- VC0.85 (fcc): unit cell (lab-measured) a = 4.16 Å
- La3S4: unit cell (lab-measured) a = 8.72 Å
- La (α): unit cell (lab-measured) a = 3.77 Å, c = 12.16 Å
- MgMo2O7: unit cell (lab-measured) a = 8.11 Å, b = 5.7 Å, c = 15 Å
- Ca10(PO4)6(CO3) (A-type carbonate apatite, monoclinic, unique axis c, gamma 120.36 deg, b = 2a): unit cell (lab-measured) a = 9.56 Å, c = 6.87 Å
- La (P63/mmc, double hcp, 566 K): unit cell (lab-measured) a = 3.77 Å, c = 12.23 Å
- Te (A8, 298 K): unit cell (lab-measured) a = 4.46 Å, c = 5.93 Å
- NiMnO3 (R-3, ilmenite): unit cell (lab-measured) a = 4.91 Å, c = 13.58 Å
- BiAl3(PO4)2(OH)6 (waylandite): unit cell (lab-measured) c = 16.29 Å
- KOH(H2O) (setting P1121/a, unique axis c): unit cell (lab-measured) a = 7.89 Å, b = 5.84 Å, c = 5.85 Å
- CoSb2O6 (P42/mnm, trirutile): unit cell (lab-measured) a = 4.64 Å, c = 9.25 Å
- AmN: unit cell (lab-measured) a = 5 Å